Laboratory data

Experiments find that Be (Im-3m, β, bcc, high-temperature phase, stable above 1523 K, for Be-Be) has a bond length of 2.21 Å. Experiments find that K2Tc2(SO4)4(H2O)2 (P-1, non-axial oxygen, for Tc-O) has a bond length of 2.02 Å. Experiments find that Mo6Br12(H2O)2 (I4/m, tetragonal, for Mo-O) has a bond length of 2.19 Å. Experiments find that Cd0.66Mn2.34Fe(PO4)3 (mean of P1 tetrahedron, for P-O) has a bond length of 1.536 Å. Experiment gives AgBr (Fm-3m, NaCl type (B1), for Ag-Br) a bond length of 2.887 Å. Experiments find that NiZrH2.7 (filled-up CrB type, oC~19, for Zr-H) has a bond length of 1.93 Å. Experiments find that NaVSe2 (R-3m, type II, NaCrS2 type, for Na-Se, 300 K) has a bond length of 2.95 Å. Experiments find that RuSe2 (Pa-3, pyrite type, for Ru-Se) has a bond length of 2.47 Å. Experiments find that Pb3(PO4)2 (C2/c, low-temperature monoclinic, shortest Pb(1)-O, two bonds, for Pb-O) has a bond length of 2.6 Å. Experiment gives Cu(NH3)4SeO4 (third of four Se-O bonds, for Se-O) a bond length of 1.638 Å. Experiments find that YbI2 (P-3m1, CdI2 type, for Yb-I) has a bond length of 3.12 Å. Experiment gives ZnS (four-coordinate Zn, for Zn-S) a bond length of 2.34 Å. Experiment gives CaGeO3 (garnet, average, 4-coordinated Ge, for Ge-O) a bond length of 1.78 Å. Experiment gives PCl5 (in PCl4+ tetrahedron, for P-Cl) a bond length of 1.97 Å. Experiment gives Be3Al2Si6O18 (P6/mcc, beryl, mean of BeO4 tetrahedron, for Be-O) a bond length of 1.654 Å. Experiments find that PdPS (Pbcn, PdPS type, shorter of two Pd-P bonds, for Pd-P) has a bond length of 2.289 Å. Experiment gives PuNi5 (CaZn5 type, Ni-rich, for Ni-Ni) a bond length of 2.44 Å. Experiments find that NaAlSi3O8 (high albite (feldspar), mean of 9 bonds, for Na-O) has a bond length of 2.807 Å. Experiment gives CoO (powder, zincblende/wurtzite, approximate, diffuse X-ray pattern, for Co-O) a bond length of 1.97 Å. Experiments find that YbTe (Fm-3m, NaCl type, for Yb-Te) has a bond length of 3.17 Å. Experiments find that Cu5.5SiFe4Sn12S32 (Fd-3m, cation-deficient spinel, 8a site shared by Cu, Si and vacancies, for Cu-S) has a bond length of 2.3192 Å. Experiments find that Mn3SnC (cubic, for Mn-Sn, 298 K) has a bond length of 2.826 Å. Experiment gives Ba2FeGe2O7 (P-421m, melilite type, for Fe-O) a bond length of 2.01 Å. Experiment gives Ag2SO4 (for Ag-O) a bond length of 2.5 Å.